Measured properties

BaMn0.5Zn0.5Fe6O11 (Y-type hexaferrite, 298 K) | experimental | saturation magnetisation 0.23 T
CuFe2O4 (tetragonal spinel) | experimental | saturation magnetisation 0.167 T